By experiment, one obtains for Cs2O (hexagonal, 298 K) a formation enthalpy of -346 kJ/mol. Measurements on CuBr (298 K) yield a formation enthalpy of -108 kJ/mol. By experiment, one obtains for N2H4(H2SO4) (298 K) a formation enthalpy of -959 kJ/mol. Measurements on MnCO3 (R-3c, calcite type, 298 K) yield a formation enthalpy of -895.4 kJ/mol. By experiment, one obtains for K2SiF6 (cubic) a formation enthalpy of -2966 kJ/mol. By experiment, one obtains for TbO1.71 (298 K) a formation enthalpy of -934.91 kJ/mol. By experiment, one obtains for LiNO2 a formation enthalpy of -404.2 kJ/mol. Measurements on Mg2Al4Si5O18 (298 K) yield a formation enthalpy of -9113.2 kJ/mol. By experiment, one obtains for SnBi6Te10 (298 K) a formation enthalpy of -338.6 kJ/mol. By experiment, one obtains for (Co(NH3)6)(Co(NH3)2(NO2)4)3 (298.15 K) a formation enthalpy of -2733 kJ/mol. Measurements on LiOH(H2O) (298 K) yield a formation enthalpy of -788.3 kJ/mol. By experiment, one obtains for K2SO3 (298 K) a formation enthalpy of -1125.5 kJ/mol. Measurements on CaSiF6(H2O)2 (P21/c, monoclinic, 298.15 K) yield a formation enthalpy of -3393 kJ/mol. By experiment, one obtains for Mg2TiO4 (298 K) a formation enthalpy of -2164 kJ/mol. By experiment, one obtains for NbO (298 K) a formation enthalpy of -406 kJ/mol. By experiment, one obtains for TaF5 (monoclinic) a formation enthalpy of -1904 kJ/mol.